## HoCo2Ge2
Experimental results
magnetic order: antiferromagnetic

## NiS (semimetallic phase)
Experimental results
magnetic order: antiferromagnetic

## BaFe2S3 (stripe-type, ferromagnetic rungs)
Experimental results
magnetic order: antiferromagnetic

## NiF2 (canted, weak net moment)
Experimental results
magnetic order: antiferromagnetic

## Co3La2(NO3)12(H2O)24
Experimental results
magnetic order: antiferromagnetic

## TbN (Fm-3m, B1)
Experimental results
magnetic order: ferromagnetic

## NdTiO3 (G-type)
Experimental results
magnetic order: antiferromagnetic

## Cr (incommensurate spin density wave)
Experimental results
magnetic order: antiferromagnetic